Laboratory data

[lab-measured] Co0.230Cr0.224Cu0.104Fe0.242Ni0.199 (polycrystal, fcc, dendrite phase in two-phase clad layer, local EDS composition): unit cell = a = 3.59 Å
[lab-measured] Pt (Fm-3m, fcc (A1)): unit cell = a = 3.912 Å
[lab-measured] HfO2 (monoclinic): unit cell = a = 5.12 Å, b = 5.18 Å, c = 5.29 Å
[lab-measured] Dy(OH)2Cl (1s monoclinic): unit cell = b = 3.64 Å
[lab-measured] LiCoO2 (R-3m, alpha-NaFeO2 type): unit cell = a = 2.816 Å, c = 14.056 Å
[lab-measured] TbCo3B2 (P6/mmm, 298 K): unit cell = c = 3.009 Å
[lab-measured] BCN (powder, hexagonal, sample 3 of 3): unit cell = a = 2.509 Å, c = 6.808 Å
[lab-measured] BPO4 (I-4, high-cristobalite type): unit cell = a = 4.332 Å, c = 6.64 Å
[lab-measured] WO3 (γ, monoclinic, distorted ReO3 type, 298 K): unit cell = a = 7.306 Å, b = 7.54 Å, c = 7.692 Å
[lab-measured] YbSe1.5 (Fm-3m, film, rock salt): unit cell = a = 5.65 Å
[lab-measured] Ca3.7Na0.2K0.1Al5.7Si6.2O24.2Cl0.03(CO3)0.95(SO4)0.03 (P42/n, meionite (scapolite)): unit cell = a = 12.194 Å, c = 7.557 Å
[lab-measured] Li2PtF6 (Na2SnF6 type): unit cell = a = 10.23 Å, b = 4.68 Å, c = 4.65 Å
[lab-measured] KBH4 (Fm-3m, powder): unit cell = a = 6.731 Å
[lab-measured] Co(NH3)6Br2 (J1_1 type): unit cell = a = 10.41 Å
[lab-measured] Pr (Im-3m, bcc, high-temperature form, above 795 C): unit cell = a = 4.12 Å
[lab-measured] Ce3Te4 (I-43d, Th3P4 type): unit cell = a = 9.553 Å